Reported measurements

formula	core-level binding energy (experimental) [eV]
In (3p3/2, for In)	665